Values from experiment

## Ni (representative value)
Experimental results
Debye temperature: 370 K

## Mn
Experimental results
Debye temperature: 418 K

## Hf (α, hcp)
Experimental results
Debye temperature: 252 K

## Y (low-temperature limit (0 K))
Experimental results
Debye temperature: 256 K

## NaCl (from elastic constants extrapolated to 0 K, elastic)
Experimental results
Debye temperature: 320 K

## Dy (Debye fit near T = 0.3 theta, calorimetric)
Experimental results
Debye temperature: 210 K

## Cu
Experimental results
Debye temperature: 346 K

## BaPt4Ge12 (filled skutterudite, calorimetric)
Experimental results
Debye temperature: 247 K

## GaSb (F-43m, zincblende, calorimetric, 80 K)
Experimental results
Debye temperature: 270 K

## Fe3Si
Experimental results
Debye temperature: 435 K

## MnO (Fm-3m, rocksalt, elastic, 298 K)
Experimental results
Debye temperature: 533 K

## Be (limit T to 0 K, calorimetric)
Experimental results
Debye temperature: 1481 K